{"formula": "Ni (dilute solute, for Al)", "source": "experimental", "diffusion prefactor D0 [cm²/s]": 1.87}
{"formula": "Fe (α, dilute solution, for N)", "source": "experimental", "diffusion prefactor D0 [cm²/s]": 0.003}
{"formula": "Cu (for In, 1043 to 1343 K)", "source": "experimental", "diffusion prefactor D0 [cm²/s]": 1.3}
{"formula": "U0.9Zr0.1 (for U, 1073 to 1313 K)", "source": "experimental", "diffusion prefactor D0 [cm²/s]": 0.000125}
{"formula": "Th (polycrystal, β, for V, 1643 to 1933 K)", "source": "experimental", "diffusion prefactor D0 [cm²/s]": 0.019}
{"formula": "Al (Fm-3m, fcc, for Al)", "source": "experimental", "diffusion prefactor D0 [cm²/s]": 0.047}
{"formula": "Ti (β, for C, 1223 to 1423 K)", "source": "experimental", "diffusion prefactor D0 [cm²/s]": 108}
{"formula": "Ag0.834In0.166 (for In, 747 to 1002 K)", "source": "experimental", "diffusion prefactor D0 [cm²/s]": 0.537}
{"formula": "Fe (γ, chemical diffusion, 0-0.7 at% Ti, for Ti, 1348 to 1498 K)", "source": "experimental", "diffusion prefactor D0 [cm²/s]": 0.15}
{"formula": "NbC (for Nb)", "source": "experimental", "diffusion prefactor D0 [cm²/s]": 1.25}
{"formula": "Au (fcc, for Au)", "source": "experimental", "diffusion prefactor D0 [cm²/s]": 0.091}
{"formula": "Au (for Au)", "source": "experimental", "diffusion prefactor D0 [cm²/s]": 0.06}
{"formula": "Ge (combined data cover 730-930 C, for Ge)", "source": "experimental", "diffusion prefactor D0 [cm²/s]": 44}
{"formula": "Pt (for Pt)", "source": "experimental", "diffusion prefactor D0 [cm²/s]": 0.8}
{"formula": "Ti (β, for Ti)", "source": "experimental", "diffusion prefactor D0 [cm²/s]": 0.0016}
{"formula": "Fe (polycrystal, α, paramagnetic, for Au, 1073 to 1173 K)", "source": "experimental", "diffusion prefactor D0 [cm²/s]": 31}
{"formula": "Li (polycrystal, for Hg, 331 to 446 K)", "source": "experimental", "diffusion prefactor D0 [cm²/s]": 1.04}
{"formula": "Li (Im-3m, bcc, for Au, 318 to 423 K)", "source": "experimental", "diffusion prefactor D0 [cm²/s]": 0.21}
{"formula": "CdS (for Cu, 573 to 973 K)", "source": "experimental", "diffusion prefactor D0 [cm²/s]": 0.012}
{"formula": "Fe71.4Co28.6 (polycrystal, fcc, for Co, 1333 to 1583 K)", "source": "experimental", "diffusion prefactor D0 [cm²/s]": 0.0336}
{"formula": "Ti0.867Mn0.133 (for Ti)", "source": "experimental", "diffusion prefactor D0 [cm²/s]": 0.0206}
{"formula": "Pb (for Au, 463 to 593 K)", "source": "experimental", "diffusion prefactor D0 [cm²/s]": 0.0087}
{"formula": "Se (polycrystal, for Ge)", "source": "experimental", "diffusion prefactor D0 [cm²/s]": 9.4e-06}
{"formula": "Ta (for O, 873 to 1873 K)", "source": "experimental", "diffusion prefactor D0 [cm²/s]": 0.0035}
{"formula": "Fe (volume diffusion, 0-0.04% B, for B, 1223 to 1573 K)", "source": "experimental", "diffusion prefactor D0 [cm²/s]": 0.002}
{"formula": "SiC (P63mc, 6H, for Ga, 2323 to 2573 K)", "source": "experimental", "diffusion prefactor D0 [cm²/s]": 0.17}
{"formula": "Ce (for Ce, 1018 to 1064 K)", "source": "experimental", "diffusion prefactor D0 [cm²/s]": 0.007}
{"formula": "GaAs (for Cd)", "source": "experimental", "diffusion prefactor D0 [cm²/s]": 0.05}
{"formula": "Ge (self-diffusion, for Ge)", "source": "experimental", "diffusion prefactor D0 [cm²/s]": 13.6}
{"formula": "Fe (α (bcc), impurity diffusion, for N)", "source": "experimental", "diffusion prefactor D0 [cm²/s]": 0.003}
{"formula": "Ag (fcc, second term of two-exponential fit, for Ag, 594 to 994 K)", "source": "experimental", "diffusion prefactor D0 [cm²/s]": 3.3}
{"formula": "Th (polycrystal, α, for Th, 993 to 1153 K)", "source": "experimental", "diffusion prefactor D0 [cm²/s]": 395}